- PbSe (average from room temperature to melting point): volume thermal expansion coefficient (lab-measured) 57 10⁻⁶/K